{"formula": "Cd0.9Mn0.1Te (F-43m, zincblende, to rock-salt (B1) structure)", "source": "measured", "transition pressure [GPa]": 3.5}
{"formula": "ZnSe", "source": "measured", "transition pressure [GPa]": 13.9}
{"formula": "Ce (Fm-3m, collapsed ccp, to oC4-Ce)", "source": "measured", "transition pressure [GPa]": 5.1}
{"formula": "Tm (P63/mmc, hP2-Mg, to hR9-Sm type, 298 K)", "source": "measured", "transition pressure [GPa]": 9}